Values from experiment

formula & method & defect level below the conduction band [eV] \\
\hline
Si (donor, for N) & experiment & 0.19 \\
Si (acceptor, irradiated, for E center (vacancy-phosphorus pair)) & experiment & 0.43 \\
SiC (P63mc, 4H, ionized acceptor, hexagonal site, for Ti) & experiment & 0.117 \\
GaN (film, donor, produced by 1-MeV electron irradiation, for N vacancy) & experiment & 0.06 \\
GaP (donor, P site, for O) & experiment & 0.896 \\
SiC (film, 4H, Z1/2, (=/0) transition, activation energy for electron emission, n-type N-doped epilayer, for C vacancy) & experiment & 0.64 \\
Si (Fd-3m, diamond structure, donor, substitutional, approximate, for As) & experiment & 0.05 \\
Ba2Si5N8 (2+ ground state, optical photoionization threshold, approximate, for Eu, 298 K) & experiment & 3 \\